Values from experiment

formula	heat capacity (lab-measured) [J/(mol K)]
Cr7C3 (298.15 K)	210
Cu (300 K)	24